Measured properties

In the laboratory, TmB66 (cubic) shows a unit cell of a = 23.433 Å.

According to lab measurements, Gd3Sc2Ga3O12 (Ia-3d, garnet) has a unit cell of a = 12.53 Å.

According to lab measurements, (NO2)0.23(NO)0.77Zr(NO3)5 (I41/a, 160 K) has a unit cell of a = 13.675 Å, c = 25.489 Å.

According to lab measurements, Si3N4 (α) has a unit cell of a = 7.748 Å.

According to lab measurements, Fe16N2 (I4/mmm, α'') has a unit cell of a = 5.718 Å, c = 6.288 Å.

According to lab measurements, SmIr3B2 (ErIr3B2 type) has a unit cell of a = 5.492 Å, b = 9.506 Å, c = 3.076 Å.

In the laboratory, Er3Ni7B2 (P63/mmc, 298 K) shows a unit cell of a = 5.045 Å.

According to lab measurements, H2O2 (tetragonal) has a unit cell of a = 4.03 Å, c = 8.04 Å.

According to lab measurements, Co2C has a unit cell of a = 2.88 Å, b = 4.45 Å, c = 4.36 Å.

In the laboratory, Na6Ca2Al6Si6O24(CO3)2(H2O)2 (P63, cancrinite) shows a unit cell of a = 12.75 Å, c = 5.15 Å.

According to lab measurements, Fe2Al3(AlSi5O18) (cordierite, orthorhombic) has a unit cell of c = 9.287 Å.

According to lab measurements, AuIn2 (Fm-3m, C1 (fluorite or antifluorite type)) has a unit cell of a = 6.5 Å.

In the laboratory, Eu2SeSiO4 shows a unit cell of a = 6.117 Å, b = 7.085 Å, c = 10.931 Å.

According to lab measurements, Zn(OH)2 (γ) has a unit cell of a = 23.07 Å, b = 8.08 Å, c = 3.3 Å.

In the laboratory, Na2RuF6 (powder, hexagonal) shows a unit cell of a = 9.32 Å, c = 5.15 Å.

In the laboratory, Mg3Dy (Fm-3m, BiF3 type) shows a unit cell of a = 7.296 Å.

In the laboratory, MnO shows a unit cell of a = 4.45 Å.

In the laboratory, Cu2ZnSiSe4 (orthorhombic, wurtzite-derived) shows a unit cell of a = 7.826 Å.

In the laboratory, K(Fe0.69Al0.31)(BP2O8(OH)) (triclinic) shows a unit cell of a = 5.139 Å, b = 8.065 Å, c = 8.29 Å.

According to lab measurements, PbTiO3 (tetragonal perovskite, 298 K) has a unit cell of a = 3.899 Å, c = 4.153 Å.

According to lab measurements, Ru0.5Os0.5AsS (arsenopyrite type, 298 K) has a unit cell of a = 5.992 Å, b = 5.944 Å, c = 6.044 Å.

According to lab measurements, InAs0.051Sb0.949 (film, thick melt-epitaxy layer) has a unit cell of a = 6.457 Å.

In the laboratory, NaWO3 (cubic perovskite type) shows a unit cell of a = 3.838 Å.

In the laboratory, Gd1.14Fe4B4 (298 K) shows a unit cell of a = 7.064 Å.

In the laboratory, Rh(H2O)6(ClO4)3 (powder, face-centred cubic) shows a unit cell of a = 11.16 Å.

According to lab measurements, Sm (P63/mmc, β, hcp, above 734 C) has a unit cell of a = 3.663 Å, c = 5.845 Å.

In the laboratory, Ca12(PO4)6B2O6 (apatite) shows a unit cell of a = 9.343 Å, c = 6.949 Å.

In the laboratory, Sm3Ni13B2 (P6/mmm, 298 K) shows a unit cell of a = 5.006 Å.

According to lab measurements, Pb6Cr(CrO4)2(SO4)(OH)7FCl (evanichite, trigonal) has a unit cell of c = 9.62 Å.

According to lab measurements, Ag3AsS3 (R3c, proustite) has a unit cell of c = 8.64 Å.

According to lab measurements, Pr11O20 (triclinic, fluorite-related subcell) has a unit cell of a = 5.473 Å, b = 5.474 Å, c = 5.475 Å.

In the laboratory, RuNb (β'' martensite, monoclinic, low-temperature phase) shows a unit cell of a = 8.06 Å.